formula & method & cohesive energy [kcal/mol] \\
\hline
Tm & experiment & 58.3 \\
Cd (sublimation enthalpy at 298 K, 298 K) & experiment & 26.5 \\
Mn (α (bcc), enthalpy of atomization, 298 K) & experiment & 61.7 \\
Mn (enthalpy of vaporization, solid to gaseous atoms) & experiment & 68 \\